Reported measurements

## LiH3(SeO3)2 (Pc, Li-O(4), for Li-O, 298 K)
Experimental results
bond length: 2.163 Å

## InP (F-43m, sphalerite (B3), for In-P)
Experimental results
bond length: 2.542 Å

## ZnSe (for Zn-Se)
Experimental results
bond length: 2.45 Å

## HgSb4S8 (livingstonite, shortest bond, third Sb site, for Sb-S)
Experimental results
bond length: 2.47 Å

## Zr(SO4)2(H2O) (P-1, γ, S(2)-O(4), for S-O)
Experimental results
bond length: 1.48 Å

## SrH2 (orthorhombic, for Sr-H)
Experimental results
bond length: 2.5 Å

## PbVO3 (P4mm, powder, tetragonal perovskite, short apical V-O1 bond, for V-O)
Experimental results
bond length: 1.677 Å

## Pb0.92Mo6S7.5 (R-3, rhombohedral, shortest intracluster distance, within Mo3 triangle, for Mo-Mo)
Experimental results
bond length: 2.672 Å

## PtBr4 (ZrCl4 type, shortest of the inequivalent bonds, for Pt-Br)
Experimental results
bond length: 2.456 Å

## RuO2 (P42/mnm, rutile, for Ru-O)
Experimental results
bond length: 2 Å

## LaCoO3 (R-3c, rhombohedral perovskite, for Co-O, 298 K)
Experimental results
bond length: 1.932 Å

## La2Sb (I4/mmm, shortest La-La distance, for La-La)
Experimental results
bond length: 3.271 Å

## Al3Ge2NiY3 (P-62m, ordered Fe2P-type variant, for Al-Al)
Experimental results
bond length: 2.729 Å

## Y0.6Pr0.4Ba2Cu3O7 (orthorhombic, Pr-O(3) bond, shared Y/Pr site, for Pr-O)
Experimental results
bond length: 2.412 Å

## K2MnO4 (Pnma, average, for Mn-O)
Experimental results
bond length: 1.659 Å

## Ca3Al2Si3O12 (Ia-3d, garnet, X site, shorter of two sets of four, for Ca-O)
Experimental results
bond length: 2.319 Å

## TiCl3 (γ, BiI3 type, for Ti-Cl)
Experimental results
bond length: 2.5 Å

## TlI (Pm-3m, CsCl type, for Tl-I)
Experimental results
bond length: 3.62 Å

## VS4 (VS4 type, monoclinic I2/c, short distance of alternating V-V chain, for V-V, along c)
Experimental results
bond length: 2.841 Å

## Rb2Pt(CN)4Cl0.3(H2O)3 (one of two inequivalent chain spacings, for Pt-Pt)
Experimental results
bond length: 2.88 Å

## AlMg3Pt2 (Fd-3m, ordered NiTi2 type, for Pt-Pt)
Experimental results
bond length: 2.984 Å

## Mo6S8 (average M-M distance within the M6 cluster, for Mo-Mo)
Experimental results
bond length: 2.78 Å

## Cs2(Co(H2O)6)3(HPO3)4 (C2/m, mean over the coordination polyhedron, for P-H)
Experimental results
bond length: 1.397 Å

## SbISe (for Sb-I)
Experimental results
bond length: 3.14 Å

## Pu (ε, bcc, for Pu-Pu)
Experimental results
bond length: 3.15 Å

## LaB4 (P4/mbm, UB4 type, B(1)-B(1)', inter-octahedral along c, for B-B)
Experimental results
bond length: 1.746 Å

## CaSi2 (hR6, Si(1)-Si(1), for Si-Si)
Experimental results
bond length: 2.51 Å

## B2Li1.2Ni2.5 (P6222, for B-B)
Experimental results
bond length: 1.77 Å

## NbSe3 (P21/m, NbSe3 type, monoclinic, Nb I-Se(2), prism base, for Nb-Se)
Experimental results
bond length: 2.67 Å

## Ho7FeI12 (R-3, shortest Ho-I, isolated Ho site, for Ho-I, 293 K)
Experimental results
bond length: 3.0106 Å

## Li6MoN4 (P42/nmc, fluorite-derived, mean over 4 neighbours, for Mo-N)
Experimental results
bond length: 1.88 Å

## BaMg2Ge2 (I4/mmm, ThCr2Si2 type, for Ge-Ge)
Experimental results
bond length: 2.58 Å